Laboratory data

According to lab measurements, Ca1.97Sm0.03GaNbO6 (Pnma, powder, double perovskite, 2p, lower-energy peak of doublet, C 1s referenced, for Ca) has a core-level binding energy of 346.73 eV.
According to lab measurements, Cu2ZnSnS4 (2p3/2, lower-energy of two Cu components, for Cu) has a core-level binding energy of 932.13 eV.
In the laboratory, BaO (3d5/2, for Ba) shows a core-level binding energy of 777.9 eV.
According to lab measurements, Cu (Cu 2p3/2, for Cu) has a core-level binding energy of 932.3 eV.
According to lab measurements, Pd (3p3/2, for Pd) has a core-level binding energy of 531 eV.
In the laboratory, PdO (Pd 3d5/2, for Pd) shows a core-level binding energy of 337.6 eV.
According to lab measurements, CsPbIBr2 (film, α, 3d3/2, undoped, for I) has a core-level binding energy of 630.62 eV.
In the laboratory, Cu3BiS3 (wittichenite, 4d5/2, after surface cleaning, for Bi) shows a core-level binding energy of 441.47 eV.
In the laboratory, C (K (1s), for C) shows a core-level binding energy of 284 eV.
In the laboratory, Cd (3d5/2, for Cd) shows a core-level binding energy of 405.1 eV.
According to lab measurements, Ti (L2 (2p1/2), for Ti) has a core-level binding energy of 461 eV.
According to lab measurements, Si (1s, (100) substrate under HfO2/SiO2 film stack, for Si) has a core-level binding energy of 1838.3 eV.
In the laboratory, W (4f7/2, for W) shows a core-level binding energy of 31.8 eV.
According to lab measurements, Ga (3p1/2, for Ga) has a core-level binding energy of 107.3 eV.
According to lab measurements, C (1s, for C) has a core-level binding energy of 284.44 eV.
In the laboratory, Bi2WO6 (powder, 1s, C 1s at 284.8 eV, for O) shows a core-level binding energy of 530 eV.
In the laboratory, Y (2p3/2, for Y) shows a core-level binding energy of 2080 eV.
According to lab measurements, PdO (Pd 3d5/2, for Pd) has a core-level binding energy of 336.6 eV.
According to lab measurements, Ba (N4, for Ba) has a core-level binding energy of 93 eV.
According to lab measurements, Ca (2p3/2, relative to Fermi level, for Ca) has a core-level binding energy of 346.2 eV.
In the laboratory, Ga (3p1/2, for Ga) shows a core-level binding energy of 107 eV.
In the laboratory, FeOOH (film, 2p3/2, fitted component of oxidised surface layer on iron, C1s at 285.0 eV, for Fe) shows a core-level binding energy of 711.8 eV.
In the laboratory, RbBr (3d5/2, for Rb) shows a core-level binding energy of 110.8 eV.
According to lab measurements, La2Hf2O7 (Fd-3m, film, pyrochlore, 4f7/2, C 1s at 284.6 eV, for Hf) has a core-level binding energy of 17.4 eV.
According to lab measurements, Cu (3p, Mg K-alpha source, for Cu) has a core-level binding energy of 75.13 eV.
In the laboratory, P (2p1/2, for P) shows a core-level binding energy of 131 eV.
In the laboratory, TiO2 (film, Ti 2p, laser-formed surface oxide on Ni/Ti multilayer, for Ti) shows a core-level binding energy of 459.2 eV.
In the laboratory, Gd (4s, for Gd) shows a core-level binding energy of 378.6 eV.
According to lab measurements, As2O3 (2p3/2, for As) has a core-level binding energy of 1327 eV.
In the laboratory, OsO2 (4f7/2, for Os) shows a core-level binding energy of 52 eV.
According to lab measurements, Dy (4d3/2, for Dy) has a core-level binding energy of 158 eV.
In the laboratory, CdCl2 (4d, approximate, for Cd) shows a core-level binding energy of 10 eV.